Measurements on CuTh2 (I4/mcm, C16) yield a superconducting temperature of 3.5 K.